NaBr (Fm-3m, rock salt, from stiffness constants, along [100]) by measurement -> Poisson's ratio 0.2
Si by measurement -> Poisson's ratio 0.2
Si (film, polysilicon, polycrystalline film) by measurement -> Poisson's ratio 0.19
MgAl2O4 (Fd-3m, spinel, Hill average from single-crystal elastic constants, 298 K) by measurement -> Poisson's ratio 0.268
TiB2 (ceramic, density 4.46 g/cm3, 6.0 um grains) by measurement -> Poisson's ratio 0.1
Y (P63/mmc, hcp) by measurement -> Poisson's ratio 0.258
RbCl (polycrystal, cubic, 293 K) by measurement -> Poisson's ratio 0.29
Pu (isotropic) by measurement -> Poisson's ratio 0.18
Ti (220 K) by measurement -> Poisson's ratio 0.315
SiO2 (amorphous, fused silica, 298 K) by measurement -> Poisson's ratio 0.16
SiO2 (amorphous, Type IV, dry synthetic) by measurement -> Poisson's ratio 0.17
BaF2 (Hill average of single-crystal elastic constants, 295 K) by measurement -> Poisson's ratio 0.303
Ag (Fm-3m, fcc, hard drawn, 293 K) by measurement -> Poisson's ratio 0.39
HfO2 (film) by measurement -> Poisson's ratio 0.27
Tl by measurement -> Poisson's ratio 0.454
SiC (ceramic, hot-pressed, dense, <1% foreign phase) by measurement -> Poisson's ratio 0.16
Ca10(PO4)6(OH)2 (hydroxyapatite, synthetic, approximate value) by measurement -> Poisson's ratio 0.27
MgAl2O4 (Fd-3m, ceramic, spinel, typical, dense ceramic) by measurement -> Poisson's ratio 0.29
Be (P63/mmc, polycrystal, hcp, vacuum hot-pressed powder, isotropic, 298 K) by measurement -> Poisson's ratio 0.024
SrO (polycrystal, cubic, 293 K) by measurement -> Poisson's ratio 0.21
Co by measurement -> Poisson's ratio 0.287
MgAl2O4 (spinel, derived from single-crystal elastic constants) by measurement -> Poisson's ratio 0.246
AgGaS2 by measurement -> Poisson's ratio 0.37
Ir by measurement -> Poisson's ratio 0.26